Measured properties

- ZnO (for Zn): diffusion prefactor D0 (experimental) 170 cm²/s